Measured properties

When MoSi2 (tetragonal) is measured, the unit cell is c = 7.84 Å.
When TiGe2 (C54) is measured, the unit cell is a = 8.59 Å, b = 5.03 Å, c = 8.86 Å.
When Sr2RhO4 (I4/mmm, K2NiF4 type, sample not phase-pure) is measured, the unit cell is a = 3.85 Å, c = 12.9 Å.
Researchers measured Mn5Si5O15 (vittingeite) and found that its unit cell is a = 6.7 Å, b = 7.62 Å, c = 11.85 Å.
When SmOF (Fm-3m, fluorite type) is measured, the unit cell is a = 5.52 Å.
Researchers measured RbI3 (orthorhombic) and found that its unit cell is a = 10.88 Å, b = 6.64 Å, c = 9.69 Å.
When Mg1.0Si1.7O6H3.0 (P-31m, phase D) is measured, the unit cell is a = 4.75 Å, c = 4.33 Å.
When Tb (orthorhombic, low-temperature phase, stable below 220 K) is measured, the unit cell is a = 3.59 Å, b = 6.26 Å, c = 5.71 Å.
When Zn0.6Ge0.4Mn2O4 (Fd-3m, cubic spinel) is measured, the unit cell is a = 8.5 Å.
Researchers measured La6Mn3.33S14 (P63, Ce6Al3.33S14 type) and found that its unit cell is a = 10.24 Å, c = 6.05 Å.
Researchers measured Nb3Ge0.9Te6 (orthorhombic, Ge content approximate (x about 0.9)) and found that its unit cell is b = 13.92 Å.
Researchers measured BaGe (orthorhombic) and found that its unit cell is a = 5.07 Å, b = 11.98 Å, c = 4.3 Å.
When PuB12 (fcc) is measured, the unit cell is a = 7.48 Å.
When MnO2 (I4/m, α (hollandite)) is measured, the unit cell is c = 2.85 Å.
Researchers measured CaHPO4(H2O)2 (H4_6 (gypsum type)) and found that its unit cell is a = 10.5 Å, b = 15.2 Å, c = 6.3 Å.
Researchers measured Ru2B5 (P63/mmc, W2B5 type) and found that its unit cell is a = 2.89 Å, c = 12.81 Å.